formula, source, elastic constant C44 [GPa]
Bi, experimental, 10.8
"Ti0.720Nb0.201Ta0.046Zr0.033 (Im-3m, β (bcc), composition converted from wt%)", experimental, 33.1
NaNO2 (294 K), experimental, 12
BeO (bromellite), experimental, 147.7
"ZrC (carbon-deficient, ZrC0.89 to ZrC0.94, 298 K)", experimental, 159.3
Si (300 K), experimental, 80
"Zn (P63/mmc, hcp, 670 K)", experimental, 26.67
"CaCO3 (R-3c, calcite)", experimental, 33.5
GaAs, experimental, 60.4
"AgI (β (hexagonal), constant electric field, 298 K)", experimental, 3.73
"Eu3Fe5O12 (Ia-3d, garnet)", experimental, 76.2
"GaN (P63mc, wurtzite)", experimental, 101
"MgSO4(H2O)7 (orthorhombic, 298 K)", experimental, 7.8
RbCl (304 K), experimental, 4.66
"Pt (Fm-3m, fcc)", experimental, 76
ZnS (cubic), experimental, 44.6
"MgO (Fm-3m, B1, 77 K)", experimental, 157.6
"MgGa2O4 (Fd-3m, spinel, 295 K)", experimental, 129.87
"(NH4)2SnCl6 (cubic, 292 K)", experimental, 10.6
AlSb, experimental, 41
NH4LiSO4 (295.15 K), experimental, 15.43
"Mg1.86Fe0.14SiO4 (olivine, 298 K)", experimental, 64.6
"MnO (Fm-3m, NaCl structure)", experimental, 78
"Zn (hexagonal, adiabatic, 500 K)", experimental, 32.61
"MgAl2O4 (spinel, 800 K)", experimental, 149.2
"Ti (P63/mmc, hcp, 298 K)", experimental, 46.27
"EuS (Fm-3m, NaCl type)", experimental, 27.3
W, experimental, 160
KC8 (stage 1), experimental, 2.82
Bi12SiO20, experimental, 24.7
"NaCl (halite, 298 K)", experimental, 12.8
"NaBr (cubic, 300 K)", experimental, 9.98